Laboratory data

Li (point-contact (transport-like) lambda, free-electron model) by measurement -> electron–phonon coupling constant 0.25
La0.75Al0.25 (amorphous, mu* = 0.13, Debye temperature estimated, splat-cooled, McMillan) by measurement -> electron–phonon coupling constant 0.77
V (not corrected for spin fluctuations, tunnelling) by measurement -> electron–phonon coupling constant 0.82
Au (film, from relaxation rate using literature mean-square phonon frequency, 298 K) by measurement -> electron–phonon coupling constant 0.13
Ga (amorphous, tunnelling) by measurement -> electron–phonon coupling constant 1.62
Ta (empirical, from tunnelling and Tc data) by measurement -> electron–phonon coupling constant 0.7
Au (film, from electron relaxation time, Debye phonon spectrum assumed, 298 K) by measurement -> electron–phonon coupling constant 0.13
Hg (α, tunnelling) by measurement -> electron–phonon coupling constant 1.6
In0.90Tl0.10 (fct, tunnelling) by measurement -> electron–phonon coupling constant 0.85
Zr0.70Mo0.30 (amorphous, film, from measured Tc, mu* = 0.13, Debye temperature scaled from Zr3Rh, McMillan) by measurement -> electron–phonon coupling constant 0.68
Mo0.9Re0.1 (Im-3m, bcc, McMillan) by measurement -> electron–phonon coupling constant 0.51
Al (crystalline state) by measurement -> electron–phonon coupling constant 0.39
Nb0.75Zr0.25 (tunnelling) by measurement -> electron–phonon coupling constant 1.31
Nb0.85Mo0.15 (Im-3m, bcc, McMillan) by measurement -> electron–phonon coupling constant 0.7
V3Ga0.6Si0.4 (A15) by measurement -> electron–phonon coupling constant 0.65
V3Sn (Pm-3n, A-15) by measurement -> electron–phonon coupling constant 0.61
Sb2Tl7 (tunnelling) by measurement -> electron–phonon coupling constant 1.43
Nb (proximity junction data, zero normal-layer gap approximation, tunnelling) by measurement -> electron–phonon coupling constant 0.93
Tc by measurement -> electron–phonon coupling constant 0.65
Mo61Ru39 (σ, from McMillan equation with mu* = 0.13, McMillan) by measurement -> electron–phonon coupling constant 0.64
Re0.56Nb0.11Zr0.11Hf0.11Ti0.11 (P63/mmc, hcp, McMillan) by measurement -> electron–phonon coupling constant 0.57
CsOs2O6 (Fd-3m, β-pyrochlore) by measurement -> electron–phonon coupling constant 0.77
Bi3Ni (film, from partial spectral function, 1-11 meV Bi vibrations, tunnelling) by measurement -> electron–phonon coupling constant 1.15
V3Sn (A15) by measurement -> electron–phonon coupling constant 0.48
Ta (from Tc and Debye temperature, mu* = 0.13, McMillan) by measurement -> electron–phonon coupling constant 0.65
Nb3Ga by measurement -> electron–phonon coupling constant 1.74
Pa (from measured Tc and Debye temperature, mu* = 0.1, McMillan) by measurement -> electron–phonon coupling constant 0.37
Ag0.185Zn0.815 by measurement -> electron–phonon coupling constant 0.298
Zr (McMillan) by measurement -> electron–phonon coupling constant 0.41
V3Ga (Pm-3n, A15, McMillan) by measurement -> electron–phonon coupling constant 1.17
Nb (from proximity-model fit to tunnelling data, uncertainty 0.2, fit not unique, tunnelling) by measurement -> electron–phonon coupling constant 1.22
Be (McMillan) by measurement -> electron–phonon coupling constant 0.24